[lab-measured] Cs2Hg3Se4 (orthorhombic): density = 6.8 g/cm³
[lab-measured] K2ReCl6 (Fm-3m): density = 3.3 g/cm³
[lab-measured] FeSi (fersilicite, calculated from unit cell): density = 6.2 g/cm³
[lab-measured] In0.33Sm3GeS7 (hexagonal, calculated from X-ray cell): density = 5.2 g/cm³
[lab-measured] Na3Hg (β, rhombohedral, modified Li3Bi, X-ray density from lattice parameters, 315 K): density = 4 g/cm³
[lab-measured] MnS (Fm-3m, powder, NaCl type, 301 K): density = 4.1 g/cm³
[lab-measured] ScBe13: density = 2.1 g/cm³
[lab-measured] CoAs2 (deformed marcasite, monoclinic, 299 K): density = 7.5 g/cm³
[lab-measured] AgInS2 (laforetite): density = 4.9 g/cm³
[lab-measured] Mg6Cr2(CO3)(OH)16(H2O)4 (stichtite, from X-ray cell): density = 2.1 g/cm³
[lab-measured] K2CaU6O20(H2O)9 (rameauite, calculated from X-ray cell): density = 5.5 g/cm³
[lab-measured] Cs2CrO4: density = 4.2 g/cm³
[lab-measured] ZnS (pigment): density = 4 g/cm³
[lab-measured] KMgCl3: density = 2.2 g/cm³
[lab-measured] Pd (260 K): density = 12 g/cm³
[lab-measured] K5HMn3V12O39(H2O)10 (triclinic): density = 2.9 g/cm³
[lab-measured] ThAl: density = 8.1 g/cm³
[lab-measured] Pb2Cl2CO3 (P4/mbm, phosgenite): density = 6.1 g/cm³
[lab-measured] SiO2 (amorphous, fibre or wire, given as specific gravity): density = 2.2 g/cm³
[lab-measured] NbTe2 (R-3m, rhombohedral, distorted octahedral): density = 7.6 g/cm³
[lab-measured] Si3N4 (ceramic, hot-pressed): density = 3.1 g/cm³
[lab-measured] K2Cd(SO4)2(H2O)2: density = 2.9 g/cm³
[lab-measured] CrS (C2/c, monoclinic): density = 4.1 g/cm³
[lab-measured] GeO2 (quartz): density = 4.3 g/cm³